Values from experiment

Q: What band gap has been measured for BaTa2O6 (orthorhombic)?
A: 4.1 eV.

Task: give the experimental result for Sb2S3 (0 K).
Answer: band gap 1.7 eV

Task: give the experimental result for Ga2O3 (monoclinic, 300 K).
Answer: band gap 4.85 eV

Q: What band gap has been measured for AlAs (indirect, 77 K)?
A: 2.22 eV.

Task: give the experimental result for GaAs (direct, zero-pressure value of quadratic fit, optical absorption, 300 K).
Answer: band gap 1.43 eV

Task: give the experimental result for PdS.
Answer: band gap 1.6 eV

Q: What band gap has been measured for GaAs (F-43m, zincblende, 0 K)?
A: 1.53 eV.

Task: give the experimental result for SiO2 (amorphous, photoconductivity).
Answer: band gap 9.3 eV

Q: What band gap has been measured for LiNbO3 (film, polycrystalline film sputtered on Si)?
A: 4.2 eV.

Task: give the experimental result for Te (trigonal, direct, polarization parallel to c, interband magnetoabsorption, 10 K).
Answer: band gap 0.33 eV

Task: give the experimental result for ZnO (direct).
Answer: band gap 3.37 eV

Task: give the experimental result for Se (metallic, 300 K).
Answer: band gap 1.79 eV

Task: give the experimental result for ZnS (F-43m, zincblende, direct, 300 K).
Answer: band gap 3.68 eV

Q: What band gap has been measured for Cu2BaSnSe2S2?
A: 1.63 eV.

Q: What band gap has been measured for InSe?
A: 1.17 eV.

Task: give the experimental result for TmTe (4f-5d gap).
Answer: band gap 0.3 eV